$E_g$(urania (UO2)) = 2.1 eV. The accepted value for the bandgap of Ba3Ge2O4Te3 is 2.08 eV.